Measured properties

- Al2O3 (at 694.3 nm, corundum (ruby), ruby, 0.05 wt% chromium oxide doping, along c, 298 K): refractive index (measured) 1.755
- Ba(OH)2(H2O)8 (at 589 nm, greatest principal value): refractive index (measured) 1.502
- KH2PO4 (at 532 nm, along c): refractive index (measured) 1.471
- SiO2 (at 340 nm, quartz, along c): refractive index (measured) 1.5774
- Cu (film, at 1550 nm): refractive index (measured) 0.606
- (NH4)2Zn(SO4)2(H2O)6 (at 589 nm, monoclinic, greatest principal value): refractive index (measured) 1.499
- ZnO (film, at 550 nm, wavelength approximate): refractive index (measured) 2.1
- Al2.25Si0.75O4.875 (Pbam, at 589 nm, mullite (3:2), greatest principal value): refractive index (measured) 1.654
- Mg(UO2)2(AsO4)2(H2O)12 (P42/n, at 589 nm, novacekite I, anomalously biaxial, greatest principal value): refractive index (measured) 1.575
- CaNi(CN)4(H2O)5 (at 578 nm, orthorhombic, middle principal value): refractive index (measured) 1.617
- MgSiO3 (at 589 nm, enstatite, natural gem, Kenya, may contain minor Fe, least principal value): refractive index (measured) 1.652
- Pb9Cu8Ag3Cl21(OH)16(H2O) (I4/mmm, at 589 nm, boleite, along c): refractive index (measured) 2.03
- HIO3 (at 633 nm, α, along [100]): refractive index (measured) 2
- C (Fd-3m, diamond, average index): refractive index (measured) 2.42
- Si (at 700 nm): refractive index (measured) 3.8
- CaMgFe(PO4)2(OH)(H2O)4 (Pbca, at 589 nm, segelerite, middle principal value): refractive index (measured) 1.635
- Si3N4 (amorphous, film, LPCVD at 700-800 C, 4-8 mol% H): refractive index (measured) 2.01
- ZnO (P63mc, at 589 nm, zincite, single value): refractive index (measured) 2.004
- KPb2(NbO3)5 (at 589 nm, least principal value): refractive index (measured) 2.3883
- BeAl2O4 (alexandrite, Cr-doped, along a): refractive index (measured) 1.736
- KClO3 (at 589 nm, monoclinic, approximate, least principal value): refractive index (measured) 1.41
- PbTe (at 165.3 nm): refractive index (measured) 0.8
- Pb2(UO2)3(AsO4)2(OH)4(H2O)3 (at 589 nm, hugelite, least principal value): refractive index (measured) 1.898
- Al6Si2O13 (Pbam, at 589 nm, mullite, least principal value): refractive index (measured) 1.638
- HAu(CN)2 (at 589 nm, middle principal value): refractive index (measured) 1.96
- Cu2Mg2(PO4)2(OH)2(H2O)5 (C2/c, at 589 nm, nissonite, greatest principal value): refractive index (measured) 1.621
- Al2Si2O5(OH)4 (at 589 nm, dickite, single listed index): refractive index (measured) 1.56
- ZnTe (film, at 550 nm): refractive index (measured) 3.25
- Na2B4O7(H2O)10 (monoclinic, greatest principal value): refractive index (measured) 1.472
- Cu(IO3)2 (at 589 nm, γ, middle principal value): refractive index (measured) 1.96
- Nb (at 751 nm): refractive index (measured) 2.36
- SiC (at 589 nm, hexagonal, along c): refractive index (measured) 2.697